{"formula": "V2O3 (rhombohedral, 298 K)", "source": "experimental", "density [g/cm³]": 4.8}
{"formula": "Zn(OH)2 (orthorhombic, 298 K)", "source": "experimental", "density [g/cm³]": 3.1}
{"formula": "NaSbO2(H2O)3 (orthorhombic)", "source": "experimental", "density [g/cm³]": 2.9}
{"formula": "Cs11(WO3)5F11(H2O)5 (298 K)", "source": "experimental", "density [g/cm³]": 5}